Q: What standard entropy has been measured for CdBr2 (298 K)?
A: 139 J/(mol K).

Task: give the experimental result for VO2 (monoclinic, 298 K).
Answer: standard entropy 47.1 J/(mol K)